Laboratory data

Experiment gives NH4H2PO4 (along c) a static permittivity of 16.
Experiments find that Al2O3 (ceramic, 99.9% pure, sintered, at 10 GHz, 298 K) has a static permittivity of 9.8.
Experiment gives CdSe (in the basal plane, 100 K) a static permittivity of 9.2.
Experiments find that Dy2O3 (amorphous, film, thick film) has a static permittivity of 16.
Experiments find that Pb(Zr0.49Ti0.51)0.94Mn0.021Sb0.016Dy0.012W0.012O3 (P4mm, ceramic, tetragonal perovskite, at 1 kHz, ceramic of density 6.96 g/cm3, 298 K) has a static permittivity of 447.
Experiments find that BaTiO3 (tetragonal, approximate, below 1e8 Hz, 293 to 353 K) has a static permittivity of 1200.
Experiments find that KTiOAsO4 (orthorhombic, eps33, constant stress, along Z) has a static permittivity of 18.
Experiment gives TiO2 (ceramic, at about 10 MHz, commercial substrate) a static permittivity of 87.
Experiment gives Bi4Ti3O12 (ceramic, Nb-doped, eps33 at constant stress, poled) a static permittivity of 181.
Experiments find that SiO2 (amorphous, low frequency (60 Hz or 1 kHz)) has a static permittivity of 3.8.
Experiment gives Cd0.32Hg0.68Te a static permittivity of 16.
Experiment gives Zn0.7Mg0.3TiO3 (ceramic, dielectric resonator material, microwave frequency) a static permittivity of 16.